{"formula": "H2 (hcp)", "source": "measured", "melting point [K]": 13.803}
{"formula": "Co (freezing point, IPTS-68 scale)", "source": "measured", "melting point [K]": 1768}
{"formula": "BeK(PO3)3 (incongruent)", "source": "measured", "melting point [K]": 1038}
{"formula": "SnCl4", "source": "measured", "melting point [K]": 239.9}
{"formula": "As2O3 (monoclinic)", "source": "measured", "melting point [K]": 584}
{"formula": "AlN (hexagonal)", "source": "measured", "melting point [K]": 3070}
{"formula": "NaAlSi3O8 (albite)", "source": "measured", "melting point [K]": 1373}
{"formula": "AsH3 (cubic)", "source": "measured", "melting point [K]": 156.23}
{"formula": "ZnSe (F-43m, zinc blende, under 1 atm vapour pressure)", "source": "measured", "melting point [K]": 1783}
{"formula": "CoSn (incongruent, peritectic decomposition)", "source": "measured", "melting point [K]": 1209}
{"formula": "TiC (face-centered cubic, congruent, maximum at about 44 at.% C)", "source": "measured", "melting point [K]": 3340}
{"formula": "Th (β)", "source": "measured", "melting point [K]": 2028}
{"formula": "CdIn2Te4", "source": "measured", "melting point [K]": 1060}
{"formula": "PbSeO3", "source": "measured", "melting point [K]": 953}
{"formula": "UO2(NO3)2(H2O)6", "source": "measured", "melting point [K]": 333.15}
{"formula": "CdTe", "source": "measured", "melting point [K]": 1368}
{"formula": "KH3(SeO3)2 (approximate)", "source": "measured", "melting point [K]": 350}
{"formula": "B4C (R-3m, rhombohedral)", "source": "measured", "melting point [K]": 2723}
{"formula": "Hg (solid)", "source": "measured", "melting point [K]": 234.6}
{"formula": "Mn", "source": "measured", "melting point [K]": 1517}
{"formula": "ZnSe (approximate)", "source": "measured", "melting point [K]": 1790}
{"formula": "Na2S2O3(H2O)5 (incongruent)", "source": "measured", "melting point [K]": 322}
{"formula": "Mg (hcp)", "source": "measured", "melting point [K]": 922}
{"formula": "Bi2O3", "source": "measured", "melting point [K]": 1097}